Measured properties

- RbH2AsO4: piezoelectric coefficient d14 (measured) 9.9 pC/N
- NiSO4(H2O)7: piezoelectric coefficient d14 (measured) -2 pC/N
- Ba(NO2)2(H2O): piezoelectric coefficient d14 (measured) 0.47 pC/N
- AgGaSe2: piezoelectric coefficient d14 (measured) 9 pC/N
- AlSb (F-43m, zincblende, 300 K): piezoelectric coefficient d14 (measured) 1.6 pC/N